Experimental results

Dy2O3 (298 K) by measurement -> formation enthalpy -1866.6 kJ/mol
HfB2 (298 K) by measurement -> formation enthalpy -336.1 kJ/mol
ZrN (fcc, 298 K) by measurement -> formation enthalpy -365.5 kJ/mol
Fe2C (298 K) by measurement -> formation enthalpy 20.6 kJ/mol
MgO by measurement -> formation enthalpy -609.4 kJ/mol
NiTe (NiAs type, 298 K) by measurement -> formation enthalpy -37.6 kJ/mol
HgS (298 K) by measurement -> formation enthalpy -53 kJ/mol
BaPb by measurement -> formation enthalpy -150 kJ/mol
Pt5Se4 by measurement -> formation enthalpy -241.67 kJ/mol
CoCr2O4 (spinel, 298 K) by measurement -> formation enthalpy -1432.2 kJ/mol
CdS (298 K) by measurement -> formation enthalpy -141.4 kJ/mol
CaS (298 K) by measurement -> formation enthalpy -465.3 kJ/mol
MgWO4 (298 K) by measurement -> formation enthalpy -1518.3 kJ/mol
CuMg2 (298 K) by measurement -> formation enthalpy -28.8 kJ/mol
MnO (298 K) by measurement -> formation enthalpy -389.5 kJ/mol
ZrO2 (P21/c, baddeleyite, 298.15 K) by measurement -> formation enthalpy -1097.5 kJ/mol
YbF3 (298 K) by measurement -> formation enthalpy -1570 kJ/mol
CsCl (cubic, 298 K) by measurement -> formation enthalpy -442.7 kJ/mol
ScF3 (298.15 K) by measurement -> formation enthalpy -1611.7 kJ/mol
Ca2Al(AlSi3O10)(OH)2 (prehnite, 298.15 K) by measurement -> formation enthalpy -6201.1 kJ/mol
AgP2 (relative to white phosphorus, 298 K) by measurement -> formation enthalpy -44.8 kJ/mol
H2SeO4 (298 K) by measurement -> formation enthalpy -530 kJ/mol
FeS (pyrrhotite, 298 K) by measurement -> formation enthalpy -100 kJ/mol
PdAl by measurement -> formation enthalpy -185 kJ/mol
FeO1.15 (298 K) by measurement -> formation enthalpy -306.06 kJ/mol
LiH (298 K) by measurement -> formation enthalpy -89.3 kJ/mol
KClO4 (298 K) by measurement -> formation enthalpy -430.2 kJ/mol
CaAl2(Al2Si2O10)(OH)2 (margarite, 298.15 K) by measurement -> formation enthalpy -6217.5 kJ/mol
Ag2GeS3 (298 K) by measurement -> formation enthalpy -198 kJ/mol
KIO4 (298 K) by measurement -> formation enthalpy -467.2 kJ/mol
CaSeO4(H2O)2 (powder, 298 K) by measurement -> formation enthalpy -1709 kJ/mol
ICl (298 K) by measurement -> formation enthalpy -35.4 kJ/mol